Q: What electron mobility has been measured for La0.2Y0.8B6 (ceramic, 1.1e+22 carriers per cm³, metallic conductor, Hall)?
A: 10.8 cm²/(V s).

Task: give the experimental result for Si (1e+17 carriers per cm³, n-type, donor density 1e17 cm-3).
Answer: electron mobility 800 cm²/(V s)

Task: give the experimental result for PbTe (2.1e+19 carriers per cm³, n-type, 0.53 at.% Bi, Hall, 77 K).
Answer: electron mobility 2800 cm²/(V s)

Q: What electron mobility has been measured for Al0.3Ga0.7Sb (film, 5.1e+17 carriers per cm³, n-type, Te-doped, in the dark, Hall, 77 K)?
A: 288 cm²/(V s).

Q: What electron mobility has been measured for ZnO (film, 3.1e+19 carriers per cm³, n-type, as-deposited by ALD on GaAs, Hall)?
A: 15.87 cm²/(V s).

Task: give the experimental result for In2O3 (film, H and Ce co-doped, reactive plasma deposited).
Answer: electron mobility 145 cm²/(V s)

Q: What electron mobility has been measured for GaAs (4.3e+17 carriers per cm³, n-type, Hall)?
A: 3600 cm²/(V s).

Q: What electron mobility has been measured for SiC (film, 6e+13 carriers per cm³, 4H, n-type epilayer, in the basal plane, 298 K)?
A: 851 cm²/(V s).

Task: give the experimental result for SnO2 (P42/mnm, rutile, maximum, chemical-vapor-transport grown, Hall, 298 K).
Answer: electron mobility 260 cm²/(V s)

Task: give the experimental result for C (Fd-3m, diamond, natural diamond, low field, drift, 298 K).
Answer: electron mobility 2400 cm²/(V s)

Q: What electron mobility has been measured for GaAs (F-43m, zincblende, approximate, doping below 1e15 cm-3, 77 K)?
A: 150000 cm²/(V s).

Task: give the experimental result for Cd3As2 (film, undoped 20 nm film, sheet density 7.8e11 cm-2, Hall, 3 K).
Answer: electron mobility 710 cm²/(V s)

Task: give the experimental result for NbCoSb (polycrystal, 6.1e+21 carriers per cm³, half-Heusler, n-type, hot pressed at 1100 C, 94% dense, Hall, 298 K).
Answer: electron mobility 3.3 cm²/(V s)

Q: What electron mobility has been measured for B (β, 300 K)?
A: 1 cm²/(V s).

Q: What electron mobility has been measured for Si (intrinsic, low impurity concentration, 500 K)?
A: 400 cm²/(V s).

Task: give the experimental result for GaAs (film, 2e+15 carriers per cm³, MBE epitaxial film, 300 K).
Answer: electron mobility 7500 cm²/(V s)